Values from experiment

K7Fe4Te8 (P42/nmc, tetragonal r.t. modification, 298 K) by measurement -> unit cell a = 12.223 Å, c = 8.721 Å
KCr(SO4)2 (H3_2 type) by measurement -> unit cell a = 4.75 Å, c = 8.05 Å
Pr2Si2O7 (type A (tetragonal)) by measurement -> unit cell a = 6.766 Å, c = 24.608 Å
HgCrO4(H2O)0.5 (monoclinic) by measurement -> unit cell a = 11.832 Å, b = 5.262 Å, c = 14.637 Å
Al4C3 (R-3m, D71) by measurement -> unit cell a = 3.339 Å, c = 24.996 Å
PuCl3 (hexagonal) by measurement -> unit cell a = 7.395 Å, c = 4.246 Å
YbB6 (Pm-3m, CaB6 type) by measurement -> unit cell a = 4.144 Å
SrCo2Ti2Fe8O19 (P63/mmc, film, M-type hexaferrite, Co, Ti partly in R block, delta = 0.2) by measurement -> unit cell a = 5.84 Å, c = 23.05 Å